Measurements on OsO2 (189Os 36.2 keV transition, relative to 189Ir metal source, for Os) yield an isomer shift of 1.1 mm/s. Measurements on FeCl2(NH3)6 (relative to iron metal, for Fe, 100 K) yield an isomer shift of 1.2 mm/s. By experiment, one obtains for Lu2Fe14B (8j1 site, vs 57Co in Pd source, for Fe, 298 K) an isomer shift of -0.26 mm/s. By experiment, one obtains for Er1.181Fe4B4 (relative to α-Fe, for Fe, 300 K) an isomer shift of 0.024 mm/s. Measurements on SnBr2 (relative to SnO2, for Sn) yield an isomer shift of 4.2 mm/s. Measurements on Ca1.2Ce0.5La0.2Al1.7Fe1.2Si3O12(OH) (epidote, relative to Fe; Fe2+, area fraction 0.09, for Fe, 298 K) yield an isomer shift of 1.2 mm/s. Measurements on CsAuF4 (relative to 197Pt/Pt source, liquid helium temperature, for Au) yield an isomer shift of 0.09 mm/s. By experiment, one obtains for Fe4.2Co0.1Ni4.7S8 (pentlandite, centre shift vs Fe, tetrahedral site, for Fe, 298 K) an isomer shift of 0.36 mm/s. By experiment, one obtains for CaFeO3 (perovskite, relative to Fe foil, high-spin Fe3+ site, for Fe, 4.2 K) an isomer shift of 0.34 mm/s. By experiment, one obtains for SnO2 (relative to BaSnO3, bulk sample, for Sn, 295 K) an isomer shift of 0.01 mm/s. By experiment, one obtains for CsSnBr3 (perovskite, relative to BaSnO3, 119Sn-enriched, for Sn, 348 K) an isomer shift of 3.9 mm/s. By experiment, one obtains for FeOOH (gamma, for Fe) an isomer shift of 0.49 mm/s.